Measured properties

formula & method & melting point [°C] \\
\hline
BeO & experiment & 2575 \\